Laboratory data

BaSO4 (Pnma, at 643 nm, baryte, middle principal value, 292 K) | experimental | refractive index 1.635
BN (film, CVD, stoichiometric) | experimental | refractive index 1.72
NaCrSi2O6 (C2/c, at 589 nm, ureyite, least principal value) | experimental | refractive index 1.74
LiNbO3 (at 532 nm, in the basal plane, 297.65 K) | experimental | refractive index 2.3247
Na2SO4(H2O)10 (at 589 nm, mirabilite, least principal value) | experimental | refractive index 1.396
Al3(PO4)2(OH)3(H2O)5 (Pnma, at 589 nm, wavellite, least principal value) | experimental | refractive index 1.525
Ag3SbS3 (at 589 nm, pyrargyrite, least principal value) | experimental | refractive index 2.88
Ge (Fd-3m, diamond, at band-gap photon energy, 298 K) | experimental | refractive index 4.2
SiO2 (amorphous, undoped silica glass) | experimental | refractive index 1.45
As4S4 (P21/c, at 671 nm, realgar, least principal value) | experimental | refractive index 2.46
CoFe2O4 (at 589 nm) | experimental | refractive index 2.48
MgCl2(H2O)6 (at 589 nm, bischofite, least principal value) | experimental | refractive index 1.492
Ta2O5 (film, plasma-anodized film) | experimental | refractive index 2.21
BAsO4 (at 589 nm, tetragonal, along c) | experimental | refractive index 1.69
ZnSe (film, at 10600 nm) | experimental | refractive index 2.42
CaMn4Si5O15 (at 589 nm, rhodonite, greatest principal value) | experimental | refractive index 1.739
BaSiO3 (at 589 nm, orthorhombic, middle principal value) | experimental | refractive index 1.674
SiO2 (at 589 nm, quartz (class 32), along c) | experimental | refractive index 1.553
KAl2(AlSi3O10)(OH)2 (at 589 nm, muscovite, fast axis in cleavage plane, typical specimen) | experimental | refractive index 1.5941
(UO2)8O2(OH)12(H2O)12 (at 589 nm, schoepite, middle principal value) | experimental | refractive index 1.74
CuSeO3(H2O)2 (P21/c, at 589 nm, clinochalcomenite, greatest principal value) | experimental | refractive index 1.765
Na6Mg(SO4)4 (at 589 nm, vanthoffite, single listed value) | experimental | refractive index 1.488
Cu2Al2(OH)4(AsO4)2(H2O) (at 589 nm, middle principal value) | experimental | refractive index 1.773
FeSiO3 (Pbca, at 589 nm, orthoferrosilite, greatest principal value) | experimental | refractive index 1.789